Laboratory data

As10Se12Te3 (amorphous) | experimental | static permittivity 14
GaN (P63mc, wurtzite, in the basal plane) | experimental | static permittivity 9.5
InAs | experimental | static permittivity 15
SiO2 (α-quartz, at 1 kHz, along c) | experimental | static permittivity 4.6
CaSr4Ta2TiO12 (ceramic, at 3.422 GHz) | experimental | static permittivity 45
TlCl | experimental | static permittivity 32
Ba4Nd8.333EuTi18O54 (ceramic, at microwave frequencies) | experimental | static permittivity 83
PbTe | experimental | static permittivity 412
Ba0.56Sr0.44TiO3 (film, at 1 MHz, MOCVD film on p-Si, MIS structure) | experimental | static permittivity 220
SiO2 (quartz, ultrasonic frequency, along c, 298 K) | experimental | static permittivity 4.7
AgBr | experimental | static permittivity 11
HfO2 (film, reactive e-beam evaporated on AlGaN/GaN) | experimental | static permittivity 24
Li2SO4(H2O) (monoclinic, K22 component, along b) | experimental | static permittivity 10
PbZr0.53Ti0.47O3 (ceramic, 97% dense, sintered at 900 C, 298 K) | experimental | static permittivity 800
LiIO3 (effective value for high-frequency thickness-mode transducer, along c) | experimental | static permittivity 6
BaBi2Ta2O9 (ceramic, small-signal, approximate, 298 K) | experimental | static permittivity 400
ZnS (zincblende, 300 K) | experimental | static permittivity 8.9
CdS (constant stress (unclamped), along c) | experimental | static permittivity 10
SiO2 (quartz, at 75 cm wavelength (about 400 MHz), in the basal plane) | experimental | static permittivity 4.3
Ca0.6Nd0.4Ti0.6Ga0.4O3 (ceramic, at microwave frequency) | experimental | static permittivity 44
ZnS (α (hexagonal), at 1 MHz) | experimental | static permittivity 9.6
MgF2 (polycrystal, Irtran 1, at 8.5 to 12 GHz) | experimental | static permittivity 5.1
Si (at 10 GHz, high-resistivity (10^3 ohm m)) | experimental | static permittivity 12
LiNbO3 (unclamped, congruent, doped 0.625 mol% ZrO2, along c, 298 K) | experimental | static permittivity 34
Pb0.8Ca0.2Zr0.8Fe0.1Nb0.1O3 (ceramic, at 2 GHz) | experimental | static permittivity 336
PbNb2O6 (ceramic, piezoelectric transducer ceramic) | experimental | static permittivity 225
Pb(Mg0.3333Nb0.6667)0.71Ti0.29O3 (eps33, constant stress (free), [001] poled, along [001]) | experimental | static permittivity 5400
LiNbO3 (3m, unclamped, congruent Li/Nb=0.972, along c) | experimental | static permittivity 28
Al2O3 (99.9% pure) | experimental | static permittivity 10
TiO2 (P42/mnm, rutile, at 100 MHz, in the basal plane, 290 to 295 K) | experimental | static permittivity 86
Ba5.3Na0.7Nb8.7Ti1.3O30 (along a, 298 K) | experimental | static permittivity 336
SiO2 (quartz) | experimental | static permittivity 4.7